[experimental] U (polycrystal, γ, for Mn, 1060 to 1212 K): diffusion prefactor D0 = 0.00018 cm²/s
[experimental] NaAlSi3O8 (for O, 873 to 1073 K): diffusion prefactor D0 = 2.5e-05 cm²/s
[experimental] Pb (for Pb): diffusion prefactor D0 = 1.3 cm²/s
[experimental] Al (for Al, 729 to 916 K): diffusion prefactor D0 = 1.7 cm²/s
[experimental] Si (effective diffusivity of interstitial Pt, highly dislocated crystal, for Pt, 1223 to 1473 K): diffusion prefactor D0 = 2.1 cm²/s
[experimental] Co0.799Ni0.201 (for Ni, 1333 to 1519 K): diffusion prefactor D0 = 0.41 cm²/s
[experimental] NbC (for C, 1973 to 2473 K): diffusion prefactor D0 = 7.6 cm²/s
[experimental] Si (for Cr): diffusion prefactor D0 = 0.01 cm²/s
[experimental] CuZn (β, disordered, 45.65-48.1 at.% Zn, for Zn, 770 to 1090 K): diffusion prefactor D0 = 0.0035 cm²/s
[experimental] CdTe (for Cd, 783 to 1193 K): diffusion prefactor D0 = 16 cm²/s
[experimental] Si (intrinsic, for As): diffusion prefactor D0 = 13 cm²/s
[experimental] Nb (Im-3m, bcc, for C): diffusion prefactor D0 = 0.004 cm²/s
[experimental] Ti (polycrystal, β, second of two Arrhenius terms, for Co, 1173 to 1873 K): diffusion prefactor D0 = 2 cm²/s
[experimental] Ca (for Ca): diffusion prefactor D0 = 8.3 cm²/s
[experimental] Si (intrinsic, neutral vacancy term, dominant at low concentration, for P): diffusion prefactor D0 = 3.9 cm²/s
[experimental] InAs (for Mg): diffusion prefactor D0 = 1.98e-06 cm²/s
[experimental] Cu (Fm-3m, fcc, for Hg): diffusion prefactor D0 = 0.35 cm²/s
[experimental] Ge (for Ga, 973 to 1173 K): diffusion prefactor D0 = 40 cm²/s
[experimental] Zn (for Ag, along c, 544 to 686 K): diffusion prefactor D0 = 0.32 cm²/s
[experimental] Ag (for Se, 759 to 1109 K): diffusion prefactor D0 = 0.29 cm²/s
[experimental] Cu (for Cu, 992 to 1355 K): diffusion prefactor D0 = 0.88 cm²/s
[experimental] CdTe (for O, 473 to 923 K): diffusion prefactor D0 = 5.6e-09 cm²/s
[experimental] PbSe (Fm-3m, rock-salt, doped with 0.5 mol% Ag2Se, for Pb, 673 to 1073 K): diffusion prefactor D0 = 4.41e-07 cm²/s
[experimental] CeO1.8 (for O, 1123 to 1423 K): diffusion prefactor D0 = 6.2e-06 cm²/s